Measured properties

In the laboratory, Zn5(OH)6(CO3)2 (hydrozincite) shows a unit cell of a = 13.48 Å, b = 6.32 Å, c = 5.37 Å.

In the laboratory, HfB2 (P6/mmm, polycrystal, AlB2 type) shows a unit cell of a = 3.14 Å, c = 3.47 Å.

According to lab measurements, KNH2 (Fm-3m, cubic) has a unit cell of a = 6.13 Å.

In the laboratory, MnV2O4 (Fd-3m, cubic spinel, 298 K) shows a unit cell of a = 8.52 Å.

In the laboratory, Sn7S2Br10 (hexagonal) shows a unit cell of a = 12.19 Å, c = 4.42 Å.

In the laboratory, PbZr0.4Ti0.6O3 (P4mm, powder, tetragonal, 10 K) shows a unit cell of a = 3.99 Å, c = 4.18 Å.

According to lab measurements, Pd6In3As (rhombohedral) has a unit cell of a = 8.84 Å, c = 21.6 Å.

According to lab measurements, Gd2CoB3 (P-6m2, 298 K) has a unit cell of a = 3.4 Å, c = 8.19 Å.

According to lab measurements, KGeH3 (Fm-3m, NaCl type) has a unit cell of a = 7.25 Å.

According to lab measurements, W2B5 (hexagonal W2B5) has a unit cell of a = 2.98 Å, c = 13.87 Å.

According to lab measurements, Ta2O (cubic) has a unit cell of a = 6.68 Å.

According to lab measurements, MnPSe3 (R3, FePSe3 type) has a unit cell of a = 6.38 Å.